Values from experiment

Experiment gives ZnSe (donor, for In) a defect level below the conduction band of 0.029 eV.

Experiments find that Si (electron irradiated, n-type, for divacancy) has a defect level below the conduction band of 0.4 eV.

Experiment gives SiC (P63mc, 4H, donor, quasi-cubic site, for N) a defect level below the conduction band of 0.1 eV.

Experiment gives Si (donor, substitutional, for Ir) a defect level below the conduction band of 0.62 eV.